- BAsO4 (high-pressure trigonal, quartz type, calculated from X-ray cell): density (measured) 4.004 g/cm³
- PbBr2 (lead chloride type): density (measured) 6.6 g/cm³
- Cu (cast pure copper): density (measured) 8.9 g/cm³
- Al2Si2O5(OH)4 (kaolinite, mineral specific gravity): density (measured) 2.6 g/cm³